Measured properties

- NpPd2Ge2 (I4/mmm, powder, ThCr2Si2 type): unit cell (experimental) a = 4.25 Å, c = 10.11 Å
- AgBiTe2 (high-temperature, 298 K): unit cell (experimental) a = 6.16 Å
- Cd14P14Pt72 (P4/mmm, powder, TlAsPd5 type): unit cell (experimental) a = 3.92 Å, c = 6.78 Å
- NaCaB5O6(OH)6(H2O)5 (ulexite): unit cell (experimental) a = 8.82 Å, b = 12.87 Å, c = 6.68 Å